Experimental results

Experiments find that GaO(OH) (diaspore type) has a unit cell of a = 4.53 Å, b = 9.76 Å, c = 2.97 Å.
Experiments find that Pr0.75Na0.2Ag0.05Mn0.98Cr0.02O3 (powder, orthorhombic perovskite, 298 K) has a unit cell of b = 7.75 Å, c = 5.47 Å.
Experiments find that TiSi2 (orthorhombic, pseudo-tetragonal) has a unit cell of a = 3.62 Å, b = 13.76 Å, c = 3.6 Å.
Experiment gives (NH4)2SiF6 (Fm-3m, cryptohalite) a unit cell of a = 8.35 Å.
Experiments find that InFeCuO4 (R-3m, (1,1)-type) has a unit cell of a = 3.36 Å.
Experiments find that SiO2 (tridymite, orthorhombic) has a unit cell of a = 9.88 Å, b = 17.1 Å, c = 16.3 Å.
Experiment gives O (Pm-3n, γ, below -218.789 C) a unit cell of a = 6.83 Å.
Experiment gives PuHg4 (pseudo-bcc, pseudo-cell) a unit cell of a = 3.61 Å.
Experiments find that NaAlAs2O7 (monoclinic) has a unit cell of a = 6.91 Å, b = 8.13 Å, c = 9.54 Å.
Experiment gives Cu2BaSnS4 (trigonal) a unit cell of c = 15.84 Å.
Experiments find that Cu16Mg6Si7 (face-centred cubic) has a unit cell of a = 11.67 Å.
Experiment gives Pd6.2SnTe2 (tetragonal) a unit cell of a = 4 Å, c = 20.93 Å.
Experiments find that Cu2MnIn (Fm-3m, L2_1) has a unit cell of a = 6.18 Å.
Experiment gives AuSn (hP4) a unit cell of a = 4.32 Å, c = 5.52 Å.
Experiments find that AgNMn3 has a unit cell of a = 4.03 Å.
Experiment gives YCo3H1.06 (R-3m, powder, PuNi3 type) a unit cell of a = 5.01 Å, c = 25.86 Å.
Experiment gives Fe(OH)Cl (R-3m, C19 type, a few superstructure lines observed) a unit cell of a = 3.4 Å.
Experiment gives Mo15Cr20Si65 (P6222, C40) a unit cell of a = 4.46 Å, c = 6.46 Å.
Experiments find that SiO2 (Fd-3m, β-cristobalite, high-temperature phase) has a unit cell of a = 7.09 Å.
Experiments find that GdBr3(H2O)6 (monoclinic) has a unit cell of a = 10.01 Å, b = 6.75 Å, c = 8.15 Å.
Experiments find that NiZn (tetragonal) has a unit cell of a = 2.75 Å, c = 3.21 Å.
Experiment gives CaSiO3 (pseudowollastonite, triclinic) a unit cell of a = 6.9 Å, b = 11.78 Å, c = 19.65 Å.
Experiment gives Ag2Te (monoclinic) a unit cell of b = 4.48 Å.
Experiment gives CuSbS2 (chalcostibite) a unit cell of a = 6.01 Å, b = 14.46 Å, c = 3.78 Å.
Experiments find that Pb2OF2 (tetragonal) has a unit cell of a = 8.13 Å, c = 5.71 Å.
Experiment gives Pd4Sb3 (ungavaite, tetragonal) a unit cell of a = 7.74 Å, c = 24.14 Å.
Experiments find that La0.6Ba0.4Fe0.15Mn0.85O3 (R-3c, powder, rhombohedral perovskite) has a unit cell of a = 5.53 Å, c = 13.56 Å.
Experiment gives GaNb3 (Pm-3n, A15) a unit cell of a = 5.17 Å.
Experiment gives CsN3 (tetragonal) a unit cell of c = 8.04 Å.
Experiment gives BaAl4 (I4/mmm, BaAl4 type) a unit cell of a = 4.57 Å.
Experiments find that Zr(HPO3)2 (P-3, powder, α) has a unit cell of a = 5.42 Å, c = 5.58 Å.
Experiments find that Sn (white tin, tetragonal) has a unit cell of a = 5.83 Å, c = 3.18 Å.